Experimental results

TiO2 (0.5 kg load) by measurement -> Knoop hardness 879 kgf/mm²
TlBr0.42I0.58 (KRS-5, nominal composition, 298 K) by measurement -> Knoop hardness 40 kgf/mm²
U3Si2 (P4/mbm, tetragonal, 100 g load) by measurement -> Knoop hardness 796 kgf/mm²
ZrC (face-centred cubic, 1173 K) by measurement -> Knoop hardness 300 kgf/mm²
Al2O3 (abrasive alumina, 100 g load) by measurement -> Knoop hardness 2050 kgf/mm²
WC (approximate) by measurement -> Knoop hardness 2200 kgf/mm²
CaF2 by measurement -> Knoop hardness 163 kgf/mm²
La0.18Y1.82O3 (La-doped yttria) by measurement -> Knoop hardness 760 kgf/mm²
Si3N4 (HK 50) by measurement -> Knoop hardness 1700 kgf/mm²
Al (Fm-3m, (110) face, fcc, along [001]) by measurement -> Knoop hardness 23 kgf/mm²
Cu (film, electroplated copper test block, 100 gf load) by measurement -> Knoop hardness 129 kgf/mm²
KCl (along [100]) by measurement -> Knoop hardness 9.3 kgf/mm²
ZnS (polycrystal, standard CVD, 50 g load) by measurement -> Knoop hardness 250 kgf/mm²
Al2SiO4F2 (topaz) by measurement -> Knoop hardness 1340 kgf/mm²
TiO2 (P42/mnm, rutile, 500 g load, 298 K) by measurement -> Knoop hardness 879 kgf/mm²
CdS by measurement -> Knoop hardness 80 kgf/mm²
SiC (100 g load, green silicon carbide, random crystal orientation, 298 K) by measurement -> Knoop hardness 2480 kgf/mm²
VC ((001) face, along [100], 623 K) by measurement -> Knoop hardness 1390 kgf/mm²
Al2O3 (ruby, Cr-doped (ruby)) by measurement -> Knoop hardness 2000 kgf/mm²
Al2O3 (sapphire, random orientation, indentation measured after aluminizing, reads lower than conventional method) by measurement -> Knoop hardness 1790 kgf/mm²
Cr3C2 (approximate) by measurement -> Knoop hardness 1700 kgf/mm²
ZnSe by measurement -> Knoop hardness 105 kgf/mm²
WC (ceramic, 100 g load, 298 K) by measurement -> Knoop hardness 2100 kgf/mm²
ZnSe (polycrystal, CVD, 100 g load) by measurement -> Knoop hardness 105 kgf/mm²